Ti₂Rh is a metallic conductor, and has no bandgap.

Th₃Al₂ is a metallic conductor, and has no bandgap.